Nb0.98U0.02 (γ, chemical interdiffusion, for Nb, 1773 to 1923 K) by measurement -> diffusion prefactor D0 2.8e+07 cm²/s
LiCoO2 (hexagonal layered, tracer diffusion, single joint fit to LixCoO2 and LixNi1/3Mn1/3Co1/3O2, x = 0.65-1, for Li) by measurement -> diffusion prefactor D0 3.1e-05 cm²/s
Mg2SiO4 (forsterite, for Fe, along c, 1273 to 1398 K) by measurement -> diffusion prefactor D0 8e-07 cm²/s
MgO (for Fe, 1323 to 1993 K) by measurement -> diffusion prefactor D0 8.83e-05 cm²/s